Reported measurements

compound	cohesive energy (measured) [eV per atom]
SiO2 (coesite, 0 K)	6.3685